[measured] Fe0.918C0.082 (martensite, against α-Fe; Fe without near C neighbours, for Fe, 77 K): isomer shift = -0.09 mm/s